composition & method & unit cell \\
\hline
Ru11B8 (Ru11B8 type) & experiment & a = 11.61 Å, b = 11.34 Å, c = 2.84 Å \\
Rb2FeGe3S8 (monoclinic) & experiment & a = 7.24 Å, b = 16.88 Å, c = 12.21 Å \\
Gd4Ni3Cu (FeB type) & experiment & a = 7.03 Å, c = 5.41 Å \\
GaPO4 (GaPO4-25 (ATV framework), orthorhombic, microporous framework, template removed by heating GaPO4-21) & experiment & a = 8.4 Å, b = 18.5 Å, c = 15 Å \\
Cs2GaP3O10 (monoclinic) & experiment & a = 9.49 Å, b = 9.02 Å, c = 12.29 Å \\
Rh2As (β, Co2P type (C23)) & experiment & a = 5.9 Å \\
AlAs (grown from gallium solution) & experiment & a = 5.66 Å \\
NiFe2O4 (inverse spinel) & experiment & a = 8.31 Å \\
V3Sb (Pm-3n, A15) & experiment & a = 4.95 Å \\
Ba3AlF9 (form I) & experiment & a = 19.71 Å, b = 5.6 Å, c = 15.17 Å \\
CrP (oP8) & experiment & a = 5.36 Å \\
K3Ca2NaAl8Si8O32(H2O)12 (flörkeite) & experiment & a = 19.96 Å, b = 14.27 Å, c = 8.7 Å \\